## Tb2(SO4)3 (298 K)
Experimental results
heat capacity: 67 cal/(mol K)

## Ca(OH)2 (constant value over the stated range, 276 to 373 K)
Experimental results
heat capacity: 21 cal/(mol K)

## KMnO4 (287 to 318 K)
Experimental results
heat capacity: 28 cal/(mol K)

## K3AlF6 (298 K)
Experimental results
heat capacity: 53 cal/(mol K)

## BeAl2O4 (constant value given for the range, 273 to 373 K)
Experimental results
heat capacity: 25 cal/(mol K)

## MnSiO3 (rhodonite, 298 K)
Experimental results
heat capacity: 21 cal/(mol K)

## Re (298.15 K)
Experimental results
heat capacity: 6 cal/(mol K)